Experimental results

GaAs (at 1060 nm) by measurement -> refractive index 3.4851
Na4SnBe2Si6O16(OH)4 (at 589.3 nm, sorensenite, Kvanefjeld sample, greatest principal value) by measurement -> refractive index 1.584
Cs4CaV10O28(H2O)12 (at 589 nm, middle principal value) by measurement -> refractive index 1.83
LiNbO3 (at 450 nm, in the basal plane) by measurement -> refractive index 2.378